compound	density (lab-measured) [g/cm³]
ThSi2 (tetragonal)	7.96